Laboratory data

compound	activation energy of diffusion (experimental) [kJ/mol]
InAs (for P, 920 to 1170 K)	261
Fe (Im-3m, α, interstitial mechanism, for C)	88
Ag (for Pt, 1094 to 1232 K)	236
Ge (diamond cubic, for Ge)	290
Cr2O3 (representative literature value, for O)	416
Fe (α, for Al, 1173 to 1373 K)	246
Nb2O5 (for O, 1123 to 1473 K)	206
Fe (Fm-3m, γ, fcc, bulk self-diffusion, for Fe)	270
Al (Fm-3m, fcc, for Al)	142
Cr2O3 (R-3c, α-alumina structure, for O)	423
Cu2O (singly charged copper vacancy term of two-term fit, pO2^(1/8) dependence, for Cu)	102
LiNbO3 (through Z-cut face, for Zr, along c, 1273 to 1373 K)	378
Na (Im-3m, bcc, for Na)	44
Co (for C)	145
BeO (for Be, 1998 to 2273 K)	151
Ag0.953Sn0.047 (for Ag, 893 to 1073 K)	157